Experimental results

| composition | static permittivity, lab-measured |
|---|---|
| (K0.55Na0.45)0.965Li0.035Nb0.8Ta0.2O3 | 1290 |